Values from experiment

[measured] AlSb (F-43m, zincblende): hole mobility = 230 cm²/(V s)
[measured] GaAs (F-43m, zincblende, carrier density below 1e15 cm-3, 77 K): hole mobility = 9000 cm²/(V s)